Reported measurements

formula	vacancy formation energy (measured) [eV]
Au (Fm-3m, fcc, single vacancy, reanalysis of the same data)	0.96
Ni (fcc)	1.7
Ti65.6Al34.4 (for Ti)	1.6
Ge (for Ge)	2
Li (high end of differing experimental values)	0.48
Ni (fcc, for Ni)	1.6
Ag (for Ag)	1.1
Ag (fcc, for Ag)	1.1
Cu (Fm-3m, fcc)	1.3
Ag (most probable value from several measurements)	1
Al	0.68
Ni (fcc)	1.6
Ag (fcc)	1.1
Kr (solid)	0.077
AuCu3 (ordered alloy, approximate value)	1
Ag (monovacancy, trapping model analysis)	1.2
Sn (I41/amd, white tin (tetragonal))	0.51
Au (Fm-3m)	0.97
Al (fcc, weighted average of published experiments)	0.67
W (Im-3m, bcc)	3.7
W	3.5
Nb (Im-3m, bcc)	3.1
Ar (solid)	0.076
Na (Im-3m, bcc)	0.35
Al (recommended monovacancy formation enthalpy)	0.66